Experimental results

| composition | activation energy of diffusion [kJ/mol], measured |
|---|---|
| Mo (Im-3m, bcc, for O) | 130 |
| Fe (Fm-3m, γ, best fit to data from several sources, for N) | 168.56 |
| Mo5SiB2 (T2, integrated interdiffusion coefficient, Mo2B/Mo5Si3 couple, for Si, 1873 to 2073 K) | 355 |
| Fe (Im-3m, bcc (α), local slope at 850 °C, non-Arrhenius, for C, 1123 K) | 105 |